composition, source, melting point [°C]
"Al6Si2O13 (mullite, congruent, alternative to incongruent melting)", lab-measured, 1850
Li2SiO3, lab-measured, 1170
Fe3GeTe2 (incongruent), lab-measured, 837
"InAs (F-43m, zinc blende)", lab-measured, 936
Y (β (bcc)), lab-measured, 1509
SbCl3, lab-measured, 73.2
ZnAs2 (under pressure), lab-measured, 768
Cd(NO3)2(H2O)4 (congruent melting of the hydrate), lab-measured, 59.5
Pt20P7 (incongruent), lab-measured, 590
ThO2, lab-measured, 3378
Al (99.99% purity), lab-measured, 660.1
Na2Ge2S5 (congruent), lab-measured, 686
"Pb6Sb10S21 (robinsonite, incongruent, to Pb3Sb4S9 and melt)", lab-measured, 582
GaCl3, lab-measured, 77.6
La2S3, lab-measured, 2080
"Ar (solid, at 69 kPa)", lab-measured, -189
"ZrI4 (above sublimation point, under pressure)", lab-measured, 499
"KNbO3 (Pm-3m, cubic perovskite)", lab-measured, 1039
Sc, lab-measured, 1541
BrO2F (solid), lab-measured, -9
K2SO4 (α), lab-measured, 1069
VN (with marked dissociation), lab-measured, 2050
GaSb (cubic), lab-measured, 712
"S6(NH)2 (1,4-diimide isomer)", lab-measured, 133